Reported measurements

According to lab measurements, PbU4O13(H2O)4 (richetite, calculated from X-ray cell) has a density of 6.02 g/cm³. In the laboratory, Sb (specific gravity) shows a density of 6.6 g/cm³. According to lab measurements, Cu (commercial soft copper, approximate value) has a density of 8.9 g/cm³. In the laboratory, GdF3 (orthorhombic) shows a density of 7.05 g/cm³.